Measured properties

composition, source, unit cell
"Sr(Li0.25Nb0.75)O3 (ceramic, cubic perovskite)", experimental, a = 4.01 Å
BF3(H2O)2 (173 K), experimental, "a = 5.56 Å, b = 7.33 Å, c = 8.75 Å"
"SmS (film, semiconducting film)", experimental, a = 5.96 Å
"PrAu1.5Ga2.5 (P4/nmm, CaBe2Ge2 type)", experimental, "a = 4.32 Å, c = 10.68 Å"
"Ga3Cs (I-4m2, Ga3Rb type)", experimental, c = 15.31 Å
"CeO1.650 (cubic, 298 K)", experimental, a = 11.13 Å
C (hexagonal), experimental, "a = 2.46 Å, c = 6.7 Å"
"Tl2S (R3, distorted anti-CdI2 type, synthetic)", experimental, "a = 12.2 Å, c = 18.17 Å"
Tl2BaFe(NO2)6, experimental, a = 10.57 Å
NiOOH (β), experimental, a = 2.8 Å
"Ti3InC (Pm-3m, perovskite, carbon content approximate)", experimental, a = 4.21 Å
"CeOF (R-3m, rhombohedral, hexagonal axes)", experimental, c = 20.05 Å
Pb5Bi4S11 (bursaite), experimental, "a = 13.4 Å, b = 20.5 Å, c = 4.12 Å"
"Nb0.9Tc0.1 (Im-3m, bcc)", experimental, a = 3.28 Å
K2PbFe(NO2)6 (J2_1 or related type), experimental, a = 10.33 Å
UGeSe (tetragonal), experimental, a = 3.93 Å
Cs3Bi2Br9, experimental, "a = 7.97 Å, c = 9.87 Å"
"KZnF3 (perovskite (E2_1), indexed as cubic perovskite type)", experimental, a = 4.06 Å
"KAl3Si3O11 (dehydroxylated muscovite, muscovite calcined at 1095 C, refined with triclinic cell)", experimental, "a = 5.23 Å, b = 9.13 Å, c = 20.21 Å"
"HgSe (F-43m, zinc blende)", experimental, a = 6.07 Å
"KAlSi3O8 (microcline, Al/Si ordered)", experimental, "a = 8.59 Å, b = 12.97 Å, c = 7.22 Å"
"LiF (Fm-3m, NaCl structure)", experimental, a = 4.01 Å
"Pu5Pt3 (P63/mcm, Mn5Si3 type)", experimental, "a = 8.49 Å, c = 6.09 Å"
YRh, experimental, a = 3.41 Å
Sb2Se3 (300 K), experimental, a = 11.68 Å
"CrIr3 (Pm-3m, α', ordered Cu3Au type)", experimental, a = 3.8 Å
"Mn3O4 (I41/amd, tetragonal spinel, along a)", experimental, a = 5.75 Å
"CaGeO3 (GdFeO3-type orthorhombic perovskite, 298 K)", experimental, "a = 5.26 Å, b = 5.27 Å, c = 7.45 Å"
LiC6 (stage 1), experimental, c = 3.71 Å
Al2PO4(OH)3 (augelite), experimental, b = 8 Å
Co3C (Fe3C type), experimental, "a = 4.53 Å, b = 5.09 Å, c = 6.74 Å"
Y0.35Th0.65B6 (cubic), experimental, a = 4.11 Å